{"formula": "Ca3Al2(OH)12 (cubic hydrogarnet, 298 K)", "source": "lab-measured", "density [g/cm³]": 2.52}
{"formula": "CaHAsO4(H2O)2 (pharmacolite)", "source": "lab-measured", "density [g/cm³]": 2.6}
{"formula": "NaNbO3 (natroniobite, natural mineral, specific gravity)", "source": "lab-measured", "density [g/cm³]": 4.4}
{"formula": "(NH4)2S2O3 (monoclinic)", "source": "lab-measured", "density [g/cm³]": 1.68}
{"formula": "CeO2 (Fm-3m, cerianite (fluorite type), calculated from X-ray cell)", "source": "lab-measured", "density [g/cm³]": 7.216}
{"formula": "NH4V(SO4)2(H2O)12 (cubic alum)", "source": "lab-measured", "density [g/cm³]": 1.68}
{"formula": "Fe2O3 (hematite, given as specific gravity)", "source": "lab-measured", "density [g/cm³]": 5.12}
{"formula": "NaI (293 K)", "source": "lab-measured", "density [g/cm³]": 3.6714}